Laboratory data

When LaHg3 (P63/mmc, MgCd3 type) is measured, the unit cell is a = 6.822 Å, c = 4.96 Å.
When Y0.5La0.5Rh3B2 (P6/mmm, CeCo3B2 type) is measured, the unit cell is a = 5.434 Å, c = 3.127 Å.
Researchers measured Co5Br(OH)9 and found that its unit cell is a = 3.14 Å, c = 24.8 Å.
Researchers measured K2Ce(SO4)3(H2O) and found that its unit cell is a = 20.6 Å, b = 7.074 Å, c = 18.583 Å.
Researchers measured Co3SnC0.7 (cubic, fcc metal sublattice with interstitial C) and found that its unit cell is a = 3.78 Å.
When VAl3 (I4/mmm, D0_22) is measured, the unit cell is a = 3.78 Å, c = 8.33 Å.
Researchers measured Na4GeSe4(H2O)14 (monoclinic) and found that its unit cell is a = 12.862 Å, b = 11.205 Å, c = 8.141 Å.
When ZrO2 (Fm-3m, cubic fluorite, value depends on stabiliser content) is measured, the unit cell is a = 5.12 Å.
Researchers measured Cu75Ru25 (film, fcc, metastable, formed by ion irradiation) and found that its unit cell is a = 3.6 Å.
Researchers measured Ca10(SiO4)3(SO4)3F2 (P63/m, fluorellestadite) and found that its unit cell is a = 9.442 Å, c = 6.939 Å.
Researchers measured SrCuO2 (tetragonal) and found that its unit cell is a = 3.93 Å, c = 3.43 Å.
When CuHg (Cu5Zn8 type) is measured, the unit cell is a = 9.406 Å.